{"formula": "Ir0.616Rh0.384 (polycrystal, 25 wt% Rh, 1273 K)", "source": "experimental", "linear thermal expansion coefficient [10⁻⁶/K]": 8.01}
{"formula": "TaC (fcc)", "source": "experimental", "linear thermal expansion coefficient [10⁻⁶/K]": 6.29}